compound & method & linear thermal expansion coefficient [10⁻⁶/K] \\
\hline
Al2O3 (ceramic, 99.5% Al2O3, 298 to 773 K) & experiment & 7.5 \\
SrTiO3 (cubic perovskite, 293 K) & experiment & 10.3 \\
SiC (ceramic, β, cubic, CVD material) & experiment & 5.5 \\
CaSiO3 (β, 298 to 973 K) & experiment & 5.9 \\
La0.7Sr0.3Fe0.8Ni0.2O3 (perovskite, temperature range not clearly stated) & experiment & 13.7 \\
CrO2 (tetragonal, along c, 298 K) & experiment & -14.9 \\
BeO (ceramic, 99% BeO, 298 to 473 K) & experiment & 5 \\
Se (291 K) & experiment & 36 \\
SiO2 (β1 tridymite, mean from 25 C, spans phase transition, 298 to 390 K) & experiment & 25 \\
Fe (519 K) & experiment & 14.44 \\
CsAlSi2O6 (leucite type, cubic, 473 to 773 K) & experiment & 3 \\
U (α, along a, 298 to 898 K) & experiment & 35.1 \\
AgCl0.35Br0.65 (mixed crystal at melting minimum; percent composition taken as mol%) & experiment & 39 \\
Ti (P63/mmc, α (hcp), 1144 K) & experiment & 11.5 \\
BeO (ceramic, mean up to the upper temperature) & experiment & 10.3 \\
SiC (ceramic, α, commercial sintered, density 3.07 g/cm3, 293 to 1273 K) & experiment & 4.02 \\
Ge (Fd-3m, diamond, 300 K) & experiment & 5.9 \\
Al2O3 (film) & experiment & 7.58 \\
WC (along a) & experiment & 6.7 \\
MgF2 (P42/mnm, rutile, along a) & experiment & 9.4 \\
C (Fd-3m, diamond structure) & experiment & 1.2 \\
Pb (polycrystal, approximate mean value) & experiment & 29 \\
Kr (solid, 20 K) & experiment & 157 \\
PuO2 (298 to 773 K) & experiment & 10.02 \\
YBa2Cu3O7 (polycrystal, no preferred orientation; optimal oxygen content, O7-δ, 293 K) & experiment & 11.5 \\
Fe (298 K) & experiment & 11.76 \\
SiO2 (polycrystal, quartz, 293 to 673 K) & experiment & 17 \\
Pb0.76Ca0.24Co0.02W0.02Ti0.96O3 (ceramic, perovskite, 298 to 523 K) & experiment & -2.5 \\
Y3Al5O12 (garnet, laser rod material) & experiment & 8.2 \\
Ti (99.94% pure, 293 K) & experiment & 8.4 \\
Al6Si2O13 (ceramic, mullite, 293 K) & experiment & 3 \\
Sn (I41/amd, powder, β (white tin), in the basal plane, 288 to 323 K) & experiment & 16.77 \\